{"formula": "Na2HPO4 (nahpoite)", "source": "lab-measured", "monoclinic angle β [°]": 116}
{"formula": "Na3K6Ti2Al2Si8O26Cl3 (altisite, 293 K)", "source": "lab-measured", "monoclinic angle β [°]": 105}
{"formula": "NbSe3 (monoclinic, high-pressure form, prepared at 2 GPa and 700 C)", "source": "lab-measured", "monoclinic angle β [°]": 110}
{"formula": "Mg2(UO2)(CO3)3(H2O)18 (bayleyite, synthetic)", "source": "lab-measured", "monoclinic angle β [°]": 93}
{"formula": "NaMg(SO4)(OH)(H2O)2 (uklonskovite)", "source": "lab-measured", "monoclinic angle β [°]": 91}
{"formula": "KDy2Cl7 (monoclinic angle in unconventional setting P1121/a)", "source": "lab-measured", "monoclinic angle β [°]": 89}
{"formula": "MgSO4(H2O)4 (starkeyite)", "source": "lab-measured", "monoclinic angle β [°]": 91}
{"formula": "BaAl2Si2O8 (celsian, 298 K)", "source": "lab-measured", "monoclinic angle β [°]": 115}